- H2O (at 580 nm, ice): refractive index (measured) 1.3
- Al2SiO5 (Pnma, at 589 nm, sillimanite, middle principal value): refractive index (measured) 1.7
- SiO2 (amorphous, at 486 nm, fused silica): refractive index (measured) 1.5
- Cs3Sb (at 1064 nm): refractive index (measured) 3.6
- Ca(UO2)2(PO4)2(H2O)10 (at 589 nm, autunite, along c): refractive index (measured) 1.6
- Mg1.750Fe0.250SiO4 (Pnma, at 589 nm, olivine, natural crystal, Fe includes minor Mn, least principal value): refractive index (measured) 1.7
- InAs (at 413 nm, 298 K): refractive index (measured) 3.3
- CuCa(OH)(AsO4) (at 589 nm, higginsite, least principal value): refractive index (measured) 1.8